{"formula": "NH4Cl (solid, long-wave electrical value)", "source": "lab-measured", "static permittivity": 6.85}
{"formula": "Bi4Ti3O12 (monoclinic, along a, 298 K)", "source": "lab-measured", "static permittivity": 120}
{"formula": "InAs (cubic)", "source": "lab-measured", "static permittivity": 15.13}
{"formula": "Al6Si2O13 (ceramic, mullite, at 1 MHz)", "source": "lab-measured", "static permittivity": 6.3}
{"formula": "SiO2 (P3121, α-quartz, mechanically free, in the basal plane)", "source": "lab-measured", "static permittivity": 4.58}
{"formula": "NaCl (low frequency)", "source": "lab-measured", "static permittivity": 5.6}
{"formula": "MnNb2O6 (ceramic, microwave frequency)", "source": "lab-measured", "static permittivity": 22.4}
{"formula": "LiMgPO4 (ceramic, sintered at 950 °C)", "source": "lab-measured", "static permittivity": 6.4}
{"formula": "BN", "source": "lab-measured", "static permittivity": 7.1}
{"formula": "Al2O3 (R-3c, sapphire, 1 kHz to 10 GHz, along c, 573 K)", "source": "lab-measured", "static permittivity": 12.1}
{"formula": "Cu2S (chalcocite, real part at 0.915 GHz, lossy mineral sample, 573 K)", "source": "lab-measured", "static permittivity": 11.95}
{"formula": "Ba0.5Sr0.5TiO3 (ceramic, at 1 kHz, sintered at 1385 C, 298 K)", "source": "lab-measured", "static permittivity": 870}
{"formula": "CaAl12O19 (at 1 MHz, 298 K)", "source": "lab-measured", "static permittivity": 14.6}
{"formula": "AlP (F-43m, sphalerite, derived from refractive index measurements)", "source": "lab-measured", "static permittivity": 9.8}
{"formula": "S (at 400 MHz)", "source": "lab-measured", "static permittivity": 3.6}
{"formula": "Al2O3 (typical value, low audio frequency, 298 K)", "source": "lab-measured", "static permittivity": 8.8}